formula	diffusion prefactor D0 (lab-measured) [cm²/s]
Fe0.85V0.15 (Im-3m, alpha, chemical interdiffusion, for V, 1223 to 1523 K)	0.7
Ag (for Pt, 923 to 1223 K)	6
Mo2Zr (chemical interdiffusion, for Mo, 1093 to 1718 K)	0.001
Mg2SiO4 (forsterite, Fe-Mg interdiffusion, for Fe-Mg, along c, 1473 to 1673 K)	0.02
Si (intrinsic Si, singly negative vacancy component, for Sb)	15
PbSe (for Pb, 673 to 1073 K)	4.98e-06
Ta (self-diffusion, for Ta)	0.124
Ni (fcc, slight Arrhenius curvature, for Ni)	1.9